In the laboratory, Pb2Mn2Si2O9 (Pbcn, at 400 nm, kentrolite, R2, maximum reflectance direction) shows a reflectance of 19 %.
In the laboratory, CuFe2S3 (Fm-3m, at 700 nm, isocubanite) shows a reflectance of 41 %.
According to lab measurements, FeAs2 (at 400 nm, löllingite, in air, unpolarised, mean over grains, natural mineral) has a reflectance of 53 %.
According to lab measurements, FeAsS (arsenopyrite, white light (3050 K source), relative to pyrite 54.5%, mean over orientations, 298 K) has a reflectance of 54 %.
According to lab measurements, Cu (film, at 220 nm, freshly evaporated mirror coating) has a reflectance of 40 %.
In the laboratory, Cd (P63/mmc, at 518 nm, close-packed hexagonal) shows a reflectance of 72 %.
In the laboratory, Au (at 546 nm) shows a reflectance of 78 %.
According to lab measurements, Bi2S3 (Pnma, at 640 nm, bismuthinite, R1, lower of two polarisations) has a reflectance of 36 %.
According to lab measurements, Ag (film, at 650 nm, fresh vacuum-evaporated surface) has a reflectance of 98 %.
In the laboratory, Ag3AuTe2 (I4132, at 580 nm, petzite) shows a reflectance of 38 %.
In the laboratory, NiAs2 (Pbca, at 580 nm, pararammelsbergite, R2 of anisotropic section) shows a reflectance of 60 %.
In the laboratory, Ti (at 700 nm) shows a reflectance of 62 %.
In the laboratory, Cu (at 589 nm, polished section of native copper, in air) shows a reflectance of 87 %.
In the laboratory, Cu8Bi12S22 (C2/m, at 640 nm, hodrushite, R1, polished section) shows a reflectance of 38 %.
According to lab measurements, NiO (approximate, visible and near infrared) has a reflectance of 16 %.
According to lab measurements, Ni (at 1060 nm, listed for 0.9-1.1 um band) has a reflectance of 72 %.
In the laboratory, Pt (at 206.6 nm) shows a reflectance of 28 %.
According to lab measurements, SiO2 (at 1060 nm, mainly polished surfaces, 298 K) has a reflectance of 4 %.
In the laboratory, W (Im-3m, at 5000 nm, bcc) shows a reflectance of 97 %.
According to lab measurements, CaWO4 (I41/a, at 546 nm, scheelite, polished mineral surface, in air) has a reflectance of 10 %.
According to lab measurements, Tl2S (R-3, at 546 nm, carlinite, R2, higher of the bireflectance pair) has a reflectance of 40 %.
In the laboratory, Fe2O3 (R-3c, at 546 nm, hematite, in the basal plane) shows a reflectance of 31 %.
In the laboratory, SnS2 (berndtite, rounded value) shows a reflectance of 25 %.
In the laboratory, Be (at 600 nm, polished surface, 293 K) shows a reflectance of 47 %.